{"formula": "InSe (R3m, γ)", "source": "lab-measured", "unit cell": "a = 4.001 Å"}
{"formula": "Mn3Ga2Ge3O12 (Ia-3d, garnet)", "source": "lab-measured", "unit cell": "a = 12.053 Å"}
{"formula": "Zn2SnO4 (Fd-3m, spinel)", "source": "lab-measured", "unit cell": "a = 8.665 Å"}
{"formula": "NaCa2Mn2(AsO4)3 (manganberzeliite)", "source": "lab-measured", "unit cell": "a = 12.5 Å"}
{"formula": "Nd0.33Si9.74Al2.26N14.74O1.26 (P31c, α-Si3N4 solid solution (α-sialon))", "source": "lab-measured", "unit cell": "a = 7.825 Å, c = 5.701 Å"}
{"formula": "K3MnF7", "source": "lab-measured", "unit cell": "a = 11.146 Å, b = 11.005 Å, c = 5.631 Å"}
{"formula": "OsPAs (marcasite)", "source": "lab-measured", "unit cell": "a = 5.24 Å, b = 6.02 Å, c = 2.96 Å"}
{"formula": "V (bcc)", "source": "lab-measured", "unit cell": "a = 3.025 Å"}
{"formula": "CsCoF4 (I-4c2)", "source": "lab-measured", "unit cell": "a = 12.478 Å, c = 12.971 Å"}
{"formula": "Ba(Cd0.33Nb0.67)O3 (perovskite)", "source": "lab-measured", "unit cell": "a = 4.168 Å"}
{"formula": "K2SrNi(NO2)6", "source": "lab-measured", "unit cell": "a = 10.51 Å"}
{"formula": "KMnF3 (Pm-3m, cubic perovskite, 293 K)", "source": "lab-measured", "unit cell": "a = 4.186 Å"}
{"formula": "Ca9CdF2(PO4)6 (H5_7 type)", "source": "lab-measured", "unit cell": "a = 9.38 Å, c = 6.89 Å"}
{"formula": "Ca19Al(Al10Mg2)Si18O69(OH)9 (P4/n, powder, alumovesuvianite)", "source": "lab-measured", "unit cell": "a = 15.56 Å, c = 11.847 Å"}
{"formula": "Nb2O5 (TT, pseudo-hexagonal)", "source": "lab-measured", "unit cell": "a = 3.607 Å"}
{"formula": "Mn2Sn (P63/mmc, C7)", "source": "lab-measured", "unit cell": "a = 4.404 Å, c = 5.529 Å"}
{"formula": "Cs2AgCeCl6 (Fm-3m, elpasolite (cubic K2NaAlF6 type))", "source": "lab-measured", "unit cell": "a = 10.907 Å"}
{"formula": "FeSO4(H2O)7 (melanterite, 298 K)", "source": "lab-measured", "unit cell": "a = 14.072 Å, b = 6.503 Å, c = 11.041 Å"}
{"formula": "V2O3 (monoclinic, antiferromagnetic insulating phase)", "source": "lab-measured", "unit cell": "a = 7.255 Å, b = 5.002 Å, c = 5.548 Å"}
{"formula": "Co3O4 (Fd-3m, spinel, 301 K)", "source": "lab-measured", "unit cell": "a = 8.082 Å"}
{"formula": "CaMg(CO3)2 (R-3, dolomite, approximate value)", "source": "lab-measured", "unit cell": "a = 4.83 Å, c = 16 Å"}
{"formula": "TiAl3 (I4/mmm, D0_22, face-centred tetragonal cell)", "source": "lab-measured", "unit cell": "a = 5.43 Å, c = 8.58 Å"}
{"formula": "In0.904Sn0.096 (f.c. tetragonal)", "source": "lab-measured", "unit cell": "a = 4.575 Å, c = 5.02 Å"}
{"formula": "Nb3Ge0.9Te6 (orthorhombic, Ge content approximate (x about 0.9))", "source": "lab-measured", "unit cell": "b = 13.915 Å"}